composition	extinction coefficient (measured)
ZnS (F-43m, at 200 nm, cubic)	1.62
Li (at 1181 nm)	5.58